B4C
Band gap: 2.09 eV

URu4B4
Band gap: 0 eV